Experimental results

Q: What Poisson's ratio has been measured for InP (F-43m, zincblende, transverse strain along [001]; derived from measured elastic constants, along [010], 300 K)?
A: 0.357.

Task: give the experimental result for LiIO3 (hexagonal, Hill average from single-crystal elastic constants, 293 K).
Answer: Poisson's ratio 0.232

Task: give the experimental result for SiO2 (amorphous, silica glass, 293 K).
Answer: Poisson's ratio 0.17

Q: What Poisson's ratio has been measured for NaClO3 (cubic, along [100])?
A: 0.23.

Q: What Poisson's ratio has been measured for Al2O3 (ceramic, 99.9% purity, about 99% dense)?
A: 0.25.

Q: What Poisson's ratio has been measured for MgO (derived from single-crystal elastic constants)?
A: 0.171.

Q: What Poisson's ratio has been measured for TiB2 (hexagonal)?
A: 0.11.

Task: give the experimental result for KH2PO4 (I-42d, (100) face, tetragonal).
Answer: Poisson's ratio 0.16

Task: give the experimental result for Al2O3 (ceramic, 99.99% Al2O3, 1.5 um grains).
Answer: Poisson's ratio 0.237

Task: give the experimental result for Cu (annealed, 298 K).
Answer: Poisson's ratio 0.34

Task: give the experimental result for SiC (ceramic, indicative value).
Answer: Poisson's ratio 0.17

Q: What Poisson's ratio has been measured for Al23O27N5 (ceramic, cubic ALON, 293 K)?
A: 0.24.

Task: give the experimental result for SiC (ceramic, engineering ceramic, density 3.10 g/cm3, 293 K).
Answer: Poisson's ratio 0.19

Task: give the experimental result for Al2O3 (α).
Answer: Poisson's ratio 0.22

Q: What Poisson's ratio has been measured for Ni (treated as isotropic solid)?
A: 0.276.

Task: give the experimental result for Au (annealed).
Answer: Poisson's ratio 0.44

Q: What Poisson's ratio has been measured for Nb (isotropic mean value)?
A: 0.387.

Task: give the experimental result for Pb (fcc, tension along [111], derived from measured elastic constants, along [111], 298 K).
Answer: Poisson's ratio 0.35

Task: give the experimental result for C (polycrystal, diamond, 298 K).
Answer: Poisson's ratio 0.07

Q: What Poisson's ratio has been measured for SiC (ceramic, typical value)?
A: 0.17.

Q: What Poisson's ratio has been measured for BP?
A: 0.19.

Q: What Poisson's ratio has been measured for Al2O3 (ceramic, 99.5% purity, density 3.89 g/cm3, 293 K)?
A: 0.22.

Task: give the experimental result for Fe0.9915Co0.0085 (minor C, Si, Mn, 0.27% Ni impurities, 298 K).
Answer: Poisson's ratio 0.3

Task: give the experimental result for Si3N4 (ceramic, commercial dense grade N600).
Answer: Poisson's ratio 0.24